As measured, Mg(OH)2 (P-3m1, at 589.3 nm, brucite) is found to have a refractive index of 1.56.
Ca3(SiO3)2(OH)2(H2O)2 (Cc, at 589 nm, afwillite, middle principal value) was studied experimentally, and its refractive index equals 1.62.
As measured, KSm(SO4)2(H2O) (P21/c, at 591 nm, greatest principal value, 298 K) is found to have a refractive index of 1.6.
As measured, K2Pt(NO2)4Cl2 (isomer with Cl trans to Cl, least principal value) is found to have a refractive index of 1.716.
Sm(BrO3)3(H2O)9 (at 589 nm, along c) was studied experimentally, and its refractive index equals 1.551.
As measured, Si (at 81633 nm) is found to have a refractive index of 3.4186.
CaSiO3 (P1, at 589 nm, β, wollastonite-1A, least principal value) was studied experimentally, and its refractive index equals 1.6144.
As measured, Na2Si2O5 (amorphous, at 589 nm) is found to have a refractive index of 1.507.
As measured, LiAlSi4O10 (at 589 nm, petalite, natural crystal, least principal value) is found to have a refractive index of 1.504.
Co (at 4762 nm) was studied experimentally, and its refractive index equals 3.8.
Na4Ti2Si8O22(H2O)5 (at 589 nm, penkvilksite) was studied experimentally, and its refractive index equals 1.64.
UO2MoO4(H2O)4 (at 589 nm, umohoite, greatest principal value) was studied experimentally, and its refractive index equals 1.91.
As measured, Al2O3 (R-3c, at 653 nm, sapphire) is found to have a refractive index of 1.765.
As measured, NaF (at 589 nm) is found to have a refractive index of 1.3.
SiO2 (at 1541.4 nm, quartz, along c, 293 K) was studied experimentally, and its refractive index equals 1.5363.
SiO2 (at 4000 nm, quartz, read from a plotted curve, in the basal plane) was studied experimentally, and its refractive index equals 1.469.
As measured, Cu(UO2)2(AsO4)2(H2O)8 (P42/n, at 589 nm, meta-zeunerite, natural crystal, varies with water content, in the basal plane) is found to have a refractive index of 1.643.
PbMoO4 (at 450 nm, in the basal plane) was studied experimentally, and its refractive index equals 2.574.
Au (at 750 nm) was studied experimentally, and its refractive index equals 0.16.
Li2SO3(H2O) (at 589 nm, greatest principal value) was studied experimentally, and its refractive index equals 1.59.
CBr4 (at 589 nm, monoclinic, middle principal value) was studied experimentally, and its refractive index equals 1.713.
ZnS (at 1400 nm, uniaxial crystal, along c) was studied experimentally, and its refractive index equals 2.288.
As measured, Ca3Al2(SiO4)3 (Ia-3d, at 589 nm, grossularite garnet, natural gem, hessonite variety) is found to have a refractive index of 1.74.
CaCO3 (R-3c, at 1041.7 nm, calcite, in the basal plane, 291 K) was studied experimentally, and its refractive index equals 1.6428.
KClO3 (at 589 nm, monoclinic, least principal value) was studied experimentally, and its refractive index equals 1.408.
As measured, H2Ca4Mg(AsO4)4(H2O)12 (at 589 nm, picropharmacolite, least principal value) is found to have a refractive index of 1.566.
TiO2 (Pbca, at 691 nm, brookite, greatest principal value, 298 K) was studied experimentally, and its refractive index equals 2.6429.
Al2SiO5 (Pnnm, at 589 nm, andalusite, greatest principal value) was studied experimentally, and its refractive index equals 1.638.
As measured, GaAs (at 5000 nm, cubic, -43m) is found to have a refractive index of 3.3.
Ca2Mg0.2Al1.6Si1.2O7 (at 589 nm, melilite, along c) was studied experimentally, and its refractive index equals 1.657.
As measured, NaCu2(SO4)2(OH)(H2O) (at 589 nm, natrochalcite, least principal value) is found to have a refractive index of 1.649.
As measured, AgCl (infrared, near transmission peak) is found to have a refractive index of 2.